Laboratory data

Fe (at dilute W impurity, 0.5 to 5% W in iron, for W) by measurement -> hyperfine field 70.8 T
Fe2O3 (maghemite, for Fe, 297 K) by measurement -> hyperfine field 51 T
Gd2Fe14B (16k2 site, for Fe, 298 K) by measurement -> hyperfine field 31.4 T
Fe4N (γ', site 0 (no N near neighbours), for Fe) by measurement -> hyperfine field 37 T
CeCo4B (6i site, for Co, 1.5 K) by measurement -> hyperfine field 3.09 T
Gd2Fe14B (Gd site 4g, zero applied field, average of powder and single crystal, for Gd) by measurement -> hyperfine field 27.6 T
Th2Fe14B (mean over Fe sites, for Fe, 4.2 K) by measurement -> hyperfine field 31.7 T
Sr2Fe0.9Sc0.1ReO6 (Immm, powder, mean of magnetic component, for Fe, 298 K) by measurement -> hyperfine field 36.6 T